KMg3AlSi3O10(OH)2 (Cm, phlogopite, 1M mica, 298 K) | measured | density 2.784 g/cm³